Measured properties

| composition | refractive index, experimental |
|---|---|
| CuInTe2 (film, at 2480 nm, polycrystalline film, at 0.5 eV, 300 K) | 2.71 |
| SiO2 (amorphous, film, thermal oxide, steam at 50-100 atm, 650 C) | 1.475 |
| K0.778Na0.222AlSi3O8 (at 589 nm, sanidine, greatest principal value) | 1.5249 |
| ThO2 (film, at 550 nm, substrate 250 C) | 1.86 |
| Ce(SO4)2(H2O)4 (orange form, middle principal value) | 1.689 |
| La(NO3)3(H2O)4 (at 589 nm, greatest principal value) | 1.592 |
| Al4SiO8 (at 486.1 nm, mullite, greatest principal value) | 1.665 |
| Ca(UO2)2(VO4)2(H2O)4 (at 589 nm, least principal value) | 1.67 |
| SiO2 (amorphous, at 587.6 nm, synthetic fused silica, Lithosil) | 1.4584 |
| Au (film, at 700 nm, very thin film, about 12.6 nm thick) | 0.32 |
| Al2O3 (at 630 nm, α, along c) | 1.76 |
| CsBr (Pm-3m, at 589 nm, CsCl structure, 298 K) | 1.6984 |
| Na2Ca2Si3O9 (at 589 nm, greatest principal value) | 1.598 |
| NH4Pt(NH3)Cl3 (middle principal value) | 1.662 |
| CdSe (at 3390 nm, hexagonal 6mm, along c) | 2.471 |
| Na8K3Fe(SO4)6(OH)2(H2O)10 (R-3, at 589 nm, ungemachite, in the basal plane) | 1.502 |